Experimental results

ZrFe2 (Fd-3m, cubic Laves, first of two magnetic subspectra, for Fe, 298 K) was studied experimentally, and its hyperfine field equals 22.3 T.
As measured, Fe3O4 (magnetite, lower-field of two sextets, for Fe, 298 K) is found to have a hyperfine field of 46 T.
As measured, DyCo2.5Fe1.5B (2c site, for Fe, 85 K) is found to have a hyperfine field of 18.55 T.
As measured, CoGa1.8Fe0.2O4 (Fd-3m, spinel, B site, mean, zero applied field, low temperature, for Fe) is found to have a hyperfine field of 50.5 T.
Gd2S3 (for Gd) was studied experimentally, and its hyperfine field equals 28 T.
Ca3Fe2(SiO4)3 (Ia-3d, andradite, Fe(III), two sextets with similar fields, for Fe, 4.2 K) was studied experimentally, and its hyperfine field equals 51.9 T.
As measured, BaFe12O19 (ceramic, M-type hexaferrite, 4f1 tetrahedral site, for Fe) is found to have a hyperfine field of 49 T.
Fe (Im-3m, bcc, approximate; crystallites in annealed amorphous alloys, for Fe) was studied experimentally, and its hyperfine field equals 33 T.